| composition | heat capacity [J/(mol K)], experimental |
|---|---|
| Cd (at STP) | 26 |
| Y3Al5O12 (Ia-3d, garnet, Nd-doped laser crystal, 273 to 293 K) | 348 |
| Te (P3121, A8, 298.15 K) | 26 |
| Li2O (298 K) | 54 |
| Sm (298 K) | 30 |
| BaSO4 (298 K) | 102 |
| Cu2S (α, 298 K) | 76 |
| MnO2 (323 K) | 59 |
| CuS (covellite, 298 K) | 48 |
| ZrH2 (295.39 K) | 31 |